Experimental results

When SiC (ceramic, sintered, typical value, density 3.10 g/cm3) is measured, the Young's modulus is 390 GPa.

When In (tetragonal (tI2), 298 K) is measured, the Young's modulus is 10.6 GPa.

Researchers measured SiC (ceramic, α, pressureless sintered, about 99% dense, 298 K) and found that its Young's modulus is 427 GPa.

When Ce0.45Nd0.45Fe3.5Co0.5Sb12 (polycrystal, hot-pressed) is measured, the Young's modulus is 129.7 GPa.

When PbNb2O6 (ceramic, poled ceramic) is measured, the Young's modulus is 40 GPa.

Researchers measured Mg (P63/mmc, polycrystal, hcp, dynamic) and found that its Young's modulus is 44 GPa.

When Er is measured, the Young's modulus is 74.75 GPa.

Researchers measured SiC (ceramic, sintered with boron additive, 3.15 g/cm3) and found that its Young's modulus is 410 GPa.

When HgSe (F-43m, zincblende, on (111) plane, along in (111) plane) is measured, the Young's modulus is 42.2 GPa.

When Si3N4 (ceramic, hot-pressed, HS-130 grade) is measured, the Young's modulus is 310 GPa.

When TiB2 (ceramic) is measured, the Young's modulus is 540 GPa.

Researchers measured Ca5(PO4)3OH (hydroxyapatite, synthetic) and found that its Young's modulus is 117 GPa.

When Au0.369Pd0.631 is measured, the Young's modulus is 97 GPa.

Researchers measured EuPO4 (monazite) and found that its Young's modulus is 162 GPa.

Researchers measured Ir (293 K) and found that its Young's modulus is 518 GPa.

When SiO2 (amorphous, film, TEOS-deposited, relative to thermal SiO2 taken as 70 GPa) is measured, the Young's modulus is 57 GPa.

Researchers measured Zr0.8Y0.1Ta0.1O2 (tetragonal) and found that its Young's modulus is 150 GPa.

Researchers measured Si ((111) face, from indentation, along [111]) and found that its Young's modulus is 190 GPa.

When BN (ceramic, hexagonal, along c, 573 K) is measured, the Young's modulus is 23.9 GPa.

When Mo (polycrystal, 293 K) is measured, the Young's modulus is 355 GPa.

Researchers measured Si3B3N7C5 (amorphous, polymer-derived, bulk density 1.93 g/cm3) and found that its Young's modulus is 91 GPa.

When Fe (bcc, minimum over crystal directions) is measured, the Young's modulus is 125 GPa.

When Ni (293 K) is measured, the Young's modulus is 203 GPa.

When WC (carbide particle in plasma-clad high-entropy alloy coating) is measured, the Young's modulus is 606.6 GPa.

When Re is measured, the Young's modulus is 465 GPa.

Researchers measured Be (hexagonal, 298 K) and found that its Young's modulus is 292.8 GPa.

Researchers measured CoSn3 and found that its Young's modulus is 98.5 GPa.

When SiC (ceramic, α, sintered with B and Al additions, about 99% dense) is measured, the Young's modulus is 427 GPa.

When ZrC0.94 (isotropic average from single-crystal stiffnesses; given for ZrC0.94 to ZrC0.89, 298 K) is measured, the Young's modulus is 407 GPa.

When H2O (ice) is measured, the Young's modulus is 9.36 GPa.

When B (β) is measured, the Young's modulus is 440 GPa.

When Y3Al5O12 (Ia-3d, garnet, 300 K) is measured, the Young's modulus is 280 GPa.